## TeO2 (P41212, paratellurite, along [001])
Experimental results
longitudinal speed of sound: 4.26 km/s

## BN (F-43m, zinc blende, derived from elastic constants, along [111], 300 K)
Experimental results
longitudinal speed of sound: 17.4 km/s